Values from experiment

[measured] HIO3 (α, for O-H): bond length = 0.96 Å
[measured] In2O3 (Ia-3, C-type rare-earth oxide (bixbyite), In site 2, shortest of three distances, for In-O): bond length = 2.1 Å
[measured] Rb3H(SeO4)2 (O coordinated by 3 metals only, for Se-O): bond length = 1.6 Å
[measured] RbF (Fm-3m, NaCl type, for Rb-F): bond length = 2.8 Å
[measured] TlBr (Pm-3m, CsCl type, for Tl-Br): bond length = 3.4 Å
[measured] In(OH)SO4(H2O)2 (P21/m, for In-O): bond length = 2.2 Å
[measured] Ga9Tl3O2S13 (P-6, Tl(3) site, shortest, for Tl-S): bond length = 3.3 Å
[measured] TiO2 (P42/mnm, rutile, for Ti-O): bond length = 1.9 Å
[measured] CrCl2 (equatorial, for Cr-Cl): bond length = 2.4 Å
[measured] Al8V5 (I-43m, gamma-brass, Cu5Zn8 type, for V-Al): bond length = 2.6 Å
[measured] PrMn2Si2 (I4/mmm, powder, ThCr2Si2 type, for Mn-Si, 293 K): bond length = 2.4 Å
[measured] Ni21Sn2B6 (Fm-3m, C6Cr23 type, for Ni-Sn): bond length = 2.4 Å
[measured] Si (Fd-3m, diamond, from lattice constant, for Si-Si, 298 K): bond length = 2.4 Å
[measured] Sn2P2S6 (mean over 7-coordinate Sn(II), for Sn-S): bond length = 3 Å
[measured] In (I4/mmm, A6, for In-In): bond length = 3.2 Å
[measured] Mg2SiO4 (Pnma, forsterite, Si-O3, two bonds, for Si-O): bond length = 1.6 Å
[measured] Mg2SiO4 (forsterite, mean over M(1) octahedron, for Mg-O): bond length = 2.1 Å
[measured] SnCl4(SeOCl2)2 (one of two inequivalent bonds, for Se-Cl): bond length = 2.1 Å
[measured] MgCaSiO4 (Pnma, olivine, M1 site, mean of six, for Mg-O): bond length = 2.1 Å
[measured] GaSb (F-43m, zincblende, for Ga-Sb): bond length = 2.6 Å
[measured] (NH4)3F(MoO(O2)F4) (Pbca, within peroxo group, for O-O): bond length = 1.4 Å
[measured] NaCa16Si23AlO60(OH)8(H2O)14 (gyrolite, average over Ca coordination polyhedra, for Ca-O): bond length = 2.4 Å
[measured] NiAs2 (r, pararammelsbergite type, for As-As, 298 K): bond length = 2.5 Å
[measured] Co(NH3)6HgCl5 (for Co-N): bond length = 2 Å